Table 1. Band gap of some solids
Material	E_g (eV)
LaMo6Se8	0
LaOCuSe	2.8